Laboratory data

| formula | optical gap [eV], measured |
|---|---|
| TiO2 (Pbca, brookite, direct) | 3.4 |
| GaSb (extrapolated intrinsic absorption edge, infrared absorption, 4.2 K) | 0.8 |
| Si0.434Ge0.566 (amorphous, film, hydrogenated (a-SiGe:H), Tauc gap, Ge fraction from XPS, Tauc plot) | 1.56 |
| AlN (film, atomic layer deposited) | 6.2 |
| AgCl (indirect exciton gap, excludes exciton binding energy, low temperature, optical absorption edge) | 3.25 |
| WO3 (amorphous, film, optical absorption) | 3.26 |
| Ga2O3 (β, light polarised E parallel to b, optical absorption, along b) | 4.9 |
| ZnO (film, on Si and glass, 200-500 C process) | 3.3 |
| Cs2AgSbBr6 (film, double perovskite, analysed assuming indirect gap; gap type not determined, UV-visible spectroscopy) | 1.89 |
| BaTiO3 (amorphous, film, direct allowed, annealed at 373 K, 165 nm thick, predominantly amorphous, transmittance Tauc plot) | 3.88 |
| ZnO (film, ZnS film oxidised in oxygen-argon at 400 C) | 3.22 |
| SrMg3SiN4 (I41/a, tetragonal, UCr4C4-type) | 3.9 |